Reported measurements

## KCN (Fm-3m, at 589 nm, cubic)
Measured results
refractive index: 1.41

## CaMg0.37Fe0.63Si2O6 (at 589 nm, monoclinic pyroxene, minor Al2O3, Fe2O3 and excess MgSiO3/FeSiO3 neglected in composition; averaged over similar samples, middle principal value)
Measured results
refractive index: 1.7057

## Cr (at 130 nm)
Measured results
refractive index: 0.83

## CdS (P63mc, at 589 nm, wurtzite, in the basal plane)
Measured results
refractive index: 2.501

## Rb4Ca4(V2O7)3(H2O)17 (at 589 nm, orthorhombic, middle principal value)
Measured results
refractive index: 1.68

## Ba2NaNb5O15 (at 633 nm, mm2, along c)
Measured results
refractive index: 2.2177

## (NaSiAlO4)4(H2O) (at 589 nm, orthorhombic, middle principal value)
Measured results
refractive index: 1.546

## CrO3 (film, at 193 nm)
Measured results
refractive index: 1.634

## Ca5CO3(SiO4)2 (at 589 nm, β, greatest principal value)
Measured results
refractive index: 1.679

## Al (at 248 nm)
Measured results
refractive index: 0.19

## CaMg0.977Ti0.023Al0.046Si1.954O6 (at 589 nm, clinopyroxene, middle principal value)
Measured results
refractive index: 1.677

## CsCe(SO4)2(H2O)4 (P21/c, at 665 nm, middle principal value)
Measured results
refractive index: 1.54

## Sb2O3 (powder, mean index of pigment)
Measured results
refractive index: 2.09

## Zn(ClO4)2(H2O)6 (P6/mmm, at 589 nm, greatest principal value)
Measured results
refractive index: 1.508

## PbO (at 589 nm, biaxial crystal, greatest principal value)
Measured results
refractive index: 2.71

## Ca3Al2(SiO4)3 (at 589 nm, grossular, natural mineral)
Measured results
refractive index: 1.7474

## SiO2 (at 193.583 nm, α-quartz, along c, 291 K)
Measured results
refractive index: 1.6734

## ZnSe (polycrystal, infrared, near transmission peak)
Measured results
refractive index: 2.4

## Ca2V10O25 (at 589 nm, melanovanadite, middle principal value)
Measured results
refractive index: 1.96

## Cr (at 546 nm)
Measured results
refractive index: 2.51

## Al2O3 (R-3c, at 535 nm, sapphire, in the basal plane)
Measured results
refractive index: 1.7717

## GaN (film, at 366.8 nm, at 3.38 eV; epitaxial on sapphire)
Measured results
refractive index: 2.67

## GaAs (at 5000 nm, cubic -43m)
Measured results
refractive index: 3.3

## Si (Fd-3m, diamond)
Measured results
refractive index: 3.46